## MgSiO3 (enstatite, 298 K)
Measured results
formation enthalpy: -1550 kJ/mol

## MnSiO3 (rhodonite, 298 K)
Measured results
formation enthalpy: -1265 kJ/mol

## KNa2 (P63/mmc, C14)
Measured results
formation enthalpy: -3.13 kJ/mol

## BaO (cubic)
Measured results
formation enthalpy: -538 kJ/mol

## NaNbO3 (rhombic, 298 K)
Measured results
formation enthalpy: -1325 kJ/mol

## CoS2 (cubic, 298 K)
Measured results
formation enthalpy: -153.1 kJ/mol

## Li2O (cubic, 298 K)
Measured results
formation enthalpy: -595.8 kJ/mol

## CaAl2(OH)8(H2O)6 (298 K)
Measured results
formation enthalpy: -5288.2 kJ/mol

## C (cubic (β))
Measured results
formation enthalpy: 2 kJ/mol

## BaSn3
Measured results
formation enthalpy: -194.6 kJ/mol

## SnTe (cubic)
Measured results
formation enthalpy: -61 kJ/mol

## AlCl3 (298 K)
Measured results
formation enthalpy: -696.22 kJ/mol

## VI2 (298 K)
Measured results
formation enthalpy: -263.8 kJ/mol

## SiC (alpha, 298 K)
Measured results
formation enthalpy: -62.8 kJ/mol

## Ag2S (β)
Measured results
formation enthalpy: -29.43 kJ/mol

## SiC (β, 298.15 K)
Measured results
formation enthalpy: -65 kJ/mol

## ReSi2 (298 K)
Measured results
formation enthalpy: -90.3 kJ/mol

## Co3S4 (cubic, 298 K)
Measured results
formation enthalpy: -359 kJ/mol

## UO2 (298 K)
Measured results
formation enthalpy: -1085.2 kJ/mol

## VP (relative to red phosphorus, 298 K)
Measured results
formation enthalpy: -255.2 kJ/mol

## Co(OH)2 (293 K)
Measured results
formation enthalpy: -548.9 kJ/mol

## Sn (α (grey tin), cubic, 298 K)
Measured results
formation enthalpy: -1.98 kJ/mol

## NbCl2.67 (298 K)
Measured results
formation enthalpy: -538.4 kJ/mol

## Ca2Al2SiO7 (298 K)
Measured results
formation enthalpy: -3989.4 kJ/mol